compound & method & defect level below the conduction band [eV] \\
\hline
Si (donor, for As) & experiment & 0.055 \\
Si (irradiated float-zone NTD silicon, for vacancy-oxygen pair (A-center)) & experiment & 0.2 \\
Si (single acceptor, n-type, for NiH2) & experiment & 0.54 \\
GaN (average of reported trap levels, for N interstitial) & experiment & 0.89 \\
Si (gold-related centre in n-type Si, for Au) & experiment & 0.54 \\
GaP (F-43m, zincblende, donor, muonium, for Mu) & experiment & 0.15 \\
Si (double acceptor, upper level (singly to doubly charged), for Zn) & experiment & 0.55 \\
Si (for Pd-vacancy pair) & experiment & 0.18 \\